Laboratory data

## Pr0.82Gd0.18B4 (ferromagnetic to antiferromagnetic transition on cooling)
Experimental results
Néel temperature: 7.5 K

## SmBa2Cu3O6.9 (orthorhombic, rare-earth moment ordering, oxygen content approximate)
Experimental results
Néel temperature: 0.61 K

## Co3O4 (Fd-3m, spinel, bulk)
Experimental results
Néel temperature: 33 K

## Li3FeN2
Experimental results
Néel temperature: 10 K

## YBa2Cu2.98Fe0.02O6.2 (upper transition, k=[1/2,1/2,0]; reorders at lower T)
Experimental results
Néel temperature: 410 K

## KMn0.94Ni0.06F3
Experimental results
Néel temperature: 95.5 K

## Fe3(PO4)2(H2O)8 (vivianite)
Experimental results
Néel temperature: 8.8 K

## Tb2O3 (body-centered cubic)
Experimental results
Néel temperature: 2 K

## FeGe (monoclinic)
Experimental results
Néel temperature: 335 K

## La1.4Sr1.6Mn2O7 (Ruddlesden-Popper n=2, 3D long-range order, ferromagnetic layers stacked antiferromagnetically; printed as Tc)
Experimental results
Néel temperature: 90 K

## SrFeO3 (Pm-3m, cubic perovskite, spiral order, near-stoichiometric oxygen)
Experimental results
Néel temperature: 134 K

## NaFe3(SO4)2(OH)6 (R-3m, jarosite)
Experimental results
Néel temperature: 61 K

## Pb2Sr2TbCu3O8 (powder, Tb ordering, nonsuperconducting sample)
Experimental results
Néel temperature: 5.3 K

## PrBa2Cu4O8 (powder, Pr ordering)
Experimental results
Néel temperature: 16 K

## DyCo2Ge2 (I4/mmm)
Experimental results
Néel temperature: 14 K

## NdMnO3 (Pnma, perovskite)
Experimental results
Néel temperature: 78 K

## GdB6
Experimental results
Néel temperature: 14 K

## Ho (P63/mmc, hcp, incommensurate spiral order below this temperature)
Experimental results
Néel temperature: 132 K

## K3Fe(CN)6 (3-d ordering of chain compound)
Experimental results
Néel temperature: 0.129 K

## V5O9
Experimental results
Néel temperature: 30 K

## PrBa2Cu3O7 (orthorhombic RE-123, ordering of Pr spins, for Pr)
Experimental results
Néel temperature: 17 K

## MnSb2O6 (P321, stable trigonal P321, approximate, at 0.1 T)
Experimental results
Néel temperature: 12 K

## PrMnO3 (perovskite)
Experimental results
Néel temperature: 91 K

## La2ZnIrO6 (double perovskite, weak ferromagnetic insulator)
Experimental results
Néel temperature: 7.5 K